Laboratory data

Experiments find that Mg3Si4O10(OH)2 (talc) has a Vickers hardness of 0.47 GPa.

Experiments find that Si3N4 (Fd-3m, c (cubic)) has a Vickers hardness of 35.31 GPa.

Experiments find that Zr0.97Y0.06O2.03 (ceramic, tetragonal, 100 N load, Y-TZP with 3 mol% Y2O3, second material, 298 K) has a Vickers hardness of 13.6 GPa.

Experiment gives Fe (bcc, Meyer hardness, 1.08 HV, load about 2 N) a Vickers hardness of 1.512 GPa.

Experiment gives ZrC a Vickers hardness of 24 GPa.

Experiments find that Al6Si2O13 (ceramic, mullite, grain-growth annealed (M-80), load 0.98 N) has a Vickers hardness of 11.7 GPa.

Experiment gives BaAl2Ti6O16 (ceramic, hollandite, 96% dense) a Vickers hardness of 4.58 GPa.

Experiments find that C (Fd-3m, diamond, approximate value) has a Vickers hardness of 100 GPa.

Experiment gives KH2PO4 (tetragonal, second-harmonic (doubler) cut plane, 0.1 N load, indenter diagonal 15 deg from [110], softest direction, 298 K) a Vickers hardness of 1.42 GPa.

Experiments find that SrTiO3 (cubic perovskite) has a Vickers hardness of 7.8 GPa.

Experiments find that In0.1Co4Sb12 (polycrystal, skutterudite, hot-pressed) has a Vickers hardness of 6.1 GPa.

Experiments find that SnO2 has a Vickers hardness of 6.5 GPa.

Experiments find that Si3N4 (ceramic, hot-pressed with 8 wt% Y2O3 sintering additive, 99.9% dense, 298 K) has a Vickers hardness of 12.9 GPa.

Experiment gives SiC (ceramic, sintered with Al2O3 additive, high-purity beta-SiC powder, 298 K) a Vickers hardness of 24 GPa.

Experiments find that Al2O3 (ceramic, 1000 g load, 99.5% alumina, >99% dense, untreated) has a Vickers hardness of 11.25 GPa.

Experiments find that ZrO2 (ceramic, tetragonal, yttrium-containing zirconia, as-received surface, 5 N load) has a Vickers hardness of 15.7 GPa.

Experiment gives B4C (ceramic, hot-pressed, 1.0% porosity) a Vickers hardness of 36.1 GPa.

Experiments find that Ba has a Vickers hardness of 0.042 GPa.

Experiment gives Pt a Vickers hardness of 0.396 GPa.

Experiment gives Tl (P63/mmc, hcp) a Vickers hardness of 0.02 GPa.

Experiment gives LaB6 (flux-grown, load 980 mN) a Vickers hardness of 25.69 GPa.

Experiment gives Ag (673 K) a Vickers hardness of 0.172 GPa.

Experiment gives Tm (hexagonal) a Vickers hardness of 0.52 GPa.

Experiment gives Fe75B25 (amorphous, 293 K) a Vickers hardness of 12.89 GPa.